Measurements on Na0.5Ca0.5Al0.5Mg0.5Si2O6 (P2, at 589 nm, omphacite, middle principal value) yield a refractive index of 1.699.

By experiment, one obtains for BeO (at 1.22364e+06 nm, at 245 GHz) a refractive index of 2.6126.

By experiment, one obtains for Y3Al5O12 (at 628 nm, garnet) a refractive index of 1.8347.

Measurements on Mg6Fe2CO3(OH)16(H2O)4 (P63/mmc, at 589 nm, sjogrenite) yield a refractive index of 1.573.

Measurements on Hf (at 488 nm, along c) yield a refractive index of 2.91.

Measurements on Na2CaMg5Si8O22F2 (at 589 nm, least principal value) yield a refractive index of 1.603.

Measurements on CaMoO4 (at 404.66 nm, along c, 292.65 K) yield a refractive index of 2.0616.

By experiment, one obtains for (HfO2)0.9(Y2O3)0.1 a refractive index of 2.083.

Measurements on Se (at 3390 nm, trigonal, in the basal plane, 296 K) yield a refractive index of 2.65.

By experiment, one obtains for YAlO3 (typical value, least principal value) a refractive index of 1.923.

Measurements on Tl2Fe(SO4)2(H2O)6 (at 589 nm, Tutton's salt, least principal value) yield a refractive index of 1.5929.

Measurements on SiO2 (at 589 nm, quartz, mean of the principal indices) yield a refractive index of 1.548.

By experiment, one obtains for Cu (at 488 nm) a refractive index of 1.14.

By experiment, one obtains for AgGaTe2 (I-42d, chalcopyrite) a refractive index of 3.3.

Measurements on TiO2 (P42/mnm, at 589 nm, rutile, average index) yield a refractive index of 2.71.

By experiment, one obtains for Tl2Cu(SO4)2(H2O)6 (at 589 nm, Tutton's salt, least principal value) a refractive index of 1.5996.